Values from experiment

compound, source, refractive index
"Cu(UO2)2(SO4)2(OH)2(H2O)8 (at 589 nm, johannite, middle principal value)", experimental, 1.6